Experimental results

- Mg (polycrystal, microwave-sintered pellet): density (lab-measured) 1.738 g/cm³
- CaCr2O4 (Pnma, β): density (lab-measured) 4.87 g/cm³
- K4Fe(CN)6 (Cmmm, orthorhombic): density (lab-measured) 1.989 g/cm³
- Pb4(Co2(B(OH)2P2O8)(PO4)2)Cl (trigonal, calculated from X-ray cell): density (lab-measured) 5.607 g/cm³
- Al(ClO4)3(H2O)6 (298 K): density (lab-measured) 2.02 g/cm³
- Si (Fd-3m, cubic, calculated from X-ray lattice constants): density (lab-measured) 2.33 g/cm³
- MnS2 (specific gravity relative to water): density (lab-measured) 3.463 g/cm³
- Y3Al5O12 (garnet, Ce-doped): density (lab-measured) 4.56 g/cm³
- TmB66 (cubic, theoretical (X-ray) density): density (lab-measured) 2.73 g/cm³
- Be(OH)2 (P212121, behoite, calculated from X-ray cell): density (lab-measured) 1.92 g/cm³
- RbV(SO4)2(H2O)12: density (lab-measured) 1.92 g/cm³
- In4Sn3O12 (rhombohedral, calculated from X-ray cell): density (lab-measured) 7.303 g/cm³
- Cd (distorted hcp, 298 K): density (lab-measured) 8.65 g/cm³
- MgO (Kodak Irtran 5): density (lab-measured) 3.58 g/cm³
- ZnAl2O4 (theoretical density): density (lab-measured) 4.61 g/cm³
- TiO2 (ceramic, true density): density (lab-measured) 4.24 g/cm³